Values from experiment

ZnAl2O4 (Fd-3m, gahnite, adiabatic, natural crystal) | experimental | bulk modulus 209 GPa
NH4Br (cubic, 250 K) | experimental | bulk modulus 16.2 GPa
KH2PO4 (tetragonal, Reuss value from single-crystal elastic constants, 298 K) | experimental | bulk modulus 27 GPa
MgSiO3 (orthorhombic perovskite, isothermal, K' = 4 assumed, 298 K) | experimental | bulk modulus 247 GPa
Ir (Fm-3m, fcc, isothermal, 298 K) | experimental | bulk modulus 355.3 GPa
Gd (isothermal) | experimental | bulk modulus 35.5 GPa
LiF (adiabatic, 298 K) | experimental | bulk modulus 69.8 GPa
ZnS (4-coordinate) | experimental | bulk modulus 75 GPa
DyMnO3 (Pnma, orthorhombic, Birch-Murnaghan fit, K0' free, 298 K) | experimental | bulk modulus 192 GPa
Ag (from (C11+2C12)/3) | experimental | bulk modulus 103.6 GPa
I8Sb8Ge38 (298 K) | experimental | bulk modulus 64.7 GPa
KMgF3 (Pm-3m, perovskite, adiabatic, 293 K) | experimental | bulk modulus 75.11 GPa